[measured] MgSiO3 (low clinoenstatite, 300 K): unit cell = a = 9.61 Å, b = 8.81 Å, c = 5.17 Å
[measured] YBa2Cu3O7 (ceramic, oxygen content 7-δ): unit cell = a = 3.82 Å, b = 3.885 Å, c = 11.683 Å
[measured] Ca4Si6O15(OH)2(H2O)5 (anomalous 11 Å tobermorite, kenotobermorite-4O (MDO1)): unit cell = a = 11.265 Å, b = 7.386 Å, c = 44.97 Å
[measured] Co(NH3)4(PO4)(H2O)3: unit cell = a = 9.73 Å, b = 7.301 Å, c = 6.88 Å
[measured] LiVTiO4 (spinel, superstructure): unit cell = a = 8.35 Å
[measured] (Co(OH)2)3(H2O)2 (P-31m, α): unit cell = a = 5.4 Å, c = 8.07 Å
[measured] NH4Cl (rock-salt): unit cell = a = 6.543 Å
[measured] YCo2.5Ga0.5 (P63/mmc, CeNi3 type): unit cell = a = 5.131 Å, c = 16.31 Å